Reported measurements

CdS (P63mc, greenockite) was studied experimentally, and its band gap equals 2.4 eV.
InN (P63mc, wurtzite, low temperature) was studied experimentally, and its band gap equals 0.73 eV.
Nd2O3 was studied experimentally, and its band gap equals 4.6 eV.
CdSe (film, direct, annealed co-sputtered film, spectroscopic ellipsometry, 298 K) was studied experimentally, and its band gap equals 1.74 eV.
Tl2Sn2S5 was studied experimentally, and its band gap equals 1.17 eV.
Ga0.32In0.68As (film, n-type absorber layer, lattice-mismatched on InP, spectral response) was studied experimentally, and its band gap equals 0.58 eV.
Sb2S3 (film, p-type) was studied experimentally, and its band gap equals 1.7 eV.
ZnO (300 K) was studied experimentally, and its band gap equals 3.2 eV.
Pb0.83Sn0.17Te (77 K) was studied experimentally, and its band gap equals 0.1 eV.
As measured, Tl3NbS4 (I-43m) is found to have a band gap of 2.58 eV.
As measured, ZnBaOS (orthorhombic) is found to have a band gap of 3.9 eV.
KF (direct) was studied experimentally, and its band gap equals 10.8 eV.